Reported measurements

Experiment gives FeSb2O4 (schafarzikite, Fe2+, relative to metallic iron at 298 K, natural mineral, for Fe, 298 K) an isomer shift of 1.08 mm/s.

Experiments find that Ni21Sb2B6 (relative to Ni21Sn2B6 (Sn-121) source, for Sb, 80 K) has an isomer shift of 0.03 mm/s.

Experiment gives Mg2.2Fe2.3Mn0.1Si2.9Al2.4(OH)7.9O10 (chlorite, relative to Fe; octahedral Fe2+, area fraction 0.70, for Fe, 298 K) an isomer shift of 1.14 mm/s.

Experiment gives Na2Fe5Si8O22(OH)2 (riebeckite, relative to metallic Fe; Fe3+ at M2 site, for Fe, 298 K) an isomer shift of 0.38 mm/s.

Experiments find that Eu0.2WO3 (relative to EuF3, for Eu, 80 K) has an isomer shift of 0.03 mm/s.

Experiment gives Mg0.5Mn0.5Fe2O4 (against Co57 in Pt source; second of two spectra, for Fe, 293 K) an isomer shift of 0.04 mm/s.

Experiments find that SrTiO3 (dilute Fe impurity of valence below 3+, crystal reduced 36 hr, vs sodium nitroprusside, for Fe) has an isomer shift of 0.02 mm/s.

Experiment gives K4Fe(CNBF3)6 (centre shift relative to sodium nitroprusside, low-spin Fe(II), for Fe) an isomer shift of 0.15 mm/s.

Experiments find that CuAgCdSnSe4 (relative to BaSnO3 source, for Sn) has an isomer shift of 1.52 mm/s.

Experiments find that AuSb2 (against Pt source at 4.2 K, for Au) has an isomer shift of 2.288 mm/s.

Experiment gives CsI (129I, relative to ZnTe, for I, 80 K) an isomer shift of -0.37 mm/s.

Experiment gives Na6Sn2S3Se4 (relative to BaSnO3 source at room temperature, for Sn, 77 K) an isomer shift of 1.43 mm/s.

Experiments find that BaSnO3 (relative to alpha-Sn, for Sn, 298 K) has an isomer shift of -2.1 mm/s.

Experiments find that CaFeSi2O6 (pyroxene, against Fe metal; octahedral Fe2+, for Fe, 298 K) has an isomer shift of 1.19 mm/s.

Experiment gives FeSO4(H2O)4 (rozenite, relative to metallic Fe, octahedral Fe2+ site, for Fe, 298 K) an isomer shift of 1.27 mm/s.

Experiments find that Sb2O3 (relative to InSb, for Sb) has an isomer shift of -3.02 mm/s.